- Zr15Nb70Si15 (amorphous): superconducting temperature (measured) 3.82 K
- Ag7FO8: superconducting temperature (measured) 0.3 K
- Bi (amorphous, film, evaporated onto helium-cooled substrate): superconducting temperature (measured) 6.1 K
- Ba0.6K0.4BiO3 (perovskite): superconducting temperature (measured) 29.6 K
- Nb0.222U0.778: superconducting temperature (measured) 1.98 K
- Nb3Ge (approximate, ordinary material, not quenched): superconducting temperature (measured) 6 K
- B2Ba0.67Pt3 (B2BaPt3 type (hP12)): superconducting temperature (measured) 5.6 K
- LaBaCaCu3O7 (tetragonal, maximum reported Tc): superconducting temperature (measured) 80 K
- Nb3Si (amorphous, film, sputtered or evaporated): superconducting temperature (measured) 3.9 K
- La (P63/mmc, dhcp): superconducting temperature (measured) 4.8 K
- Y0.7Ca0.3Ba2Cu2.85Ni0.15O7 (ceramic, nominal composition, oxygen content 7-delta): superconducting temperature (measured) 73.5 K
- GdBa2Cu3O7: superconducting temperature (measured) 94 K
- HgBa2Ca2Cu3O8 (Hg-1223, near-optimal doping, oxygen content 8+delta): superconducting temperature (measured) 135 K
- (Mo0.8Ru0.2)80P20 (amorphous): superconducting temperature (measured) 7.31 K
- Nb3Ge (Pm-3n, A15, onset, CVD, unirradiated, about 76 at% Nb): superconducting temperature (measured) 20.2 K
- CeCu2Si2 (tetragonal, annealed crystal): superconducting temperature (measured) 0.63 K